- PbS: heat capacity (measured) 53 J/(mol K)
- Mg2SiO4 (298 K): heat capacity (measured) 118 J/(mol K)
- As (amorphous, mean over range, 294 to 338 K): heat capacity (measured) 23.8 J/(mol K)
- Be (fiber, 127 um diameter): heat capacity (measured) 17.1 J/(mol K)
- HgI2 (red, tetragonal, 298 K): heat capacity (measured) 77.4 J/(mol K)
- Fe2O3 (99.5% pure, 0.5% water, 289.4 K): heat capacity (measured) 104.3 J/(mol K)
- W (298 K): heat capacity (measured) 24.6 J/(mol K)
- Sn (cast and hammered, 296 K): heat capacity (measured) 26.8 J/(mol K)
- Ni (mean value from 0 C): heat capacity (measured) 27 J/(mol K)
- CaZrO3 (296.1 K): heat capacity (measured) 99.55 J/(mol K)
- Nb (293 K): heat capacity (measured) 24.8 J/(mol K)
- Li3N (298 K): heat capacity (measured) 75.28 J/(mol K)